- HBO2 (cubic): unit cell (measured) a = 8.87 Å
- TiSe2 (P-3m1, CdI2 type): unit cell (measured) a = 3.54 Å
- La2Co14B (P42/mnm, tetragonal, 298 K): unit cell (measured) c = 12.05 Å
- TiS2 (P-3m1, CdI2 type): unit cell (measured) a = 3.407 Å, c = 5.695 Å
- Ca5(PO4)3Cl (P63/m, chlorapatite, hexagonal): unit cell (measured) a = 9.64 Å, c = 6.78 Å
- MgO (fcc, 298 K): unit cell (measured) a = 4.211 Å
- Ca1.85P0.85Cl1.15 (Fm-3m, powder, NaCl type): unit cell (measured) a = 5.82 Å
- TiAl3 (αTiAl3, tetragonal superstructure of D0_22): unit cell (measured) a = 3.875 Å, c = 33.84 Å
- Al2O3 (γ (spinel type)): unit cell (measured) a = 7.91 Å
- AlPO4 (powder, tridymite-like, orthorhombic): unit cell (measured) a = 9.64 Å, b = 8.66 Å, c = 18.28 Å
- CdAl2Se4 (tetragonal, chalcopyrite type): unit cell (measured) a = 5.75 Å
- Cs2NaPrCl6 (tetragonal distorted elpasolite, pseudocubic face-centred cell, 10 K): unit cell (measured) a = 10.763 Å, c = 10.944 Å